Forbidden gap
- Cu2FeSnS4: 1.5 eV
- K2Sn2S8: 2.16 eV